Laboratory data

composition, source, heat capacity [J/(mol K)]
"Ca3Al2Si3O12 (grossular, 298.15 K)", measured, 330
AlBr3 (298 K), measured, 103
"C (P63/mmc, graphite, 298 K)", measured, 8.5
"Al2O3 (sapphire, lightly Ti-doped (Ti:sapphire))", measured, 77
Na2HPO4(H2O)12, measured, 555
"SiO2 (cristobalite, 298 K)", measured, 45
V (300 K), measured, 25
"Al (mean value, about room temperature to 100 C)", measured, 24
"Co (α, 298 K)", measured, 25
"FeBr2 (crystal I, 298.15 K)", measured, 80
"Si (Fd-3m, diamond, 298 K)", measured, 20
CaSO3(H2O)2 (298 K), measured, 179
EuTe (Fm-3m), measured, 52
"K2CO3 (mean over range, previously fused, 296 to 372 K)", measured, 125
"Gd (P63/mmc, hcp, 293 K)", measured, 47
"CuSO4(H2O) (P-1, 298.15 K)", measured, 134